Cu (at 650 nm, 298 K) | measured | refractive index 0.21
K3Cu(CN)4 (R32, at 589 nm, in the basal plane) | measured | refractive index 1.6
ZrO2 (at 589 nm, monoclinic) | measured | refractive index 2.1
CdSe (at 2120 nm, along c) | measured | refractive index 2.5
Pb4Cu4Cl8(OH)8(H2O) (I4/mmm, at 589 nm, cumengeite, in the basal plane, 298 K) | measured | refractive index 2
Au (film, at 650 nm, thin film deposited in vacuum) | measured | refractive index 0.14
Mn1.82Al1.86Mg0.24Fe0.09Si0.98O5(OH)4 (P63, at 589 nm, kellyite, middle principal value) | measured | refractive index 1.6
Na2WO4(H2O)2 (at 589 nm, greatest principal value, 298 K) | measured | refractive index 1.6
Si (at 72727 nm) | measured | refractive index 3.4
MgCaUO2(CO3)3(H2O)12 (at 589 nm, least principal value) | measured | refractive index 1.5
KH2PO4 (at 589 nm, tetragonal, along c) | measured | refractive index 1.5
(NH4)2GeF6 (at 589 nm, along c) | measured | refractive index 1.4